- SiC (P63mc, 6H): unit cell (measured) a = 3.081 Å, c = 15.092 Å
- RbMnF3 (Pm-3m, cubic perovskite): unit cell (measured) a = 4.242 Å
- NbC0.875 (298 K): unit cell (measured) a = 4.445 Å
- LiY2Si2 (P4/mbm): unit cell (measured) a = 7.105 Å, c = 4.144 Å